Laboratory data

[measured] GaP (F-43m, zincblende): zone-centre LO phonon = 401 cm⁻¹
[measured] RbI: zone-centre LO phonon = 103 cm⁻¹
[measured] EuSe (Fm-3m, cubic, 4.2 K): zone-centre LO phonon = 176 cm⁻¹